Values from experiment

## Fe (polycrystal, soft iron, 293 K)
Experimental results
Poisson's ratio: 0.29

## Be (P63/mmc, hcp, 298 K)
Experimental results
Poisson's ratio: 0.039

## Pu
Experimental results
Poisson's ratio: 0.15

## Al6Si2O13 (ceramic, mullite, 298 K)
Experimental results
Poisson's ratio: 0.29

## KCl (Fm-3m, rock salt, Hill average of single-crystal elastic constants, 297 K)
Experimental results
Poisson's ratio: 0.28

## Be4B (ceramic, 1.5% voids)
Experimental results
Poisson's ratio: 0.094

## LiIO3 (hexagonal, Hill average of single-crystal elastic constants, 298 K)
Experimental results
Poisson's ratio: 0.25

## MgO
Experimental results
Poisson's ratio: 0.17